Laboratory data

Experiments find that SnClF (against alpha-Sn, for Sn, 80 K) has an isomer shift of 1.68 mm/s. Experiment gives Ca3Fe2(SiO4)3 (andradite, against alpha-Fe, octahedral site, for Fe, 298 K) an isomer shift of 0.39 mm/s. Experiment gives Fe4Bi2O9 (powder, octahedral site, against sodium nitroprusside, for Fe, 298 K) an isomer shift of 0.64 mm/s. Experiment gives Gd3Fe62B14 (relative to alpha-Fe, subspectrum Fe1, site not assigned, for Fe, 300 K) an isomer shift of 0.11 mm/s.